- BaAl2Si2O8 (at 589 nm, celsian, greatest principal value): refractive index (measured) 1.594
- K2SO4 (at 589 nm, least principal value): refractive index (measured) 1.4934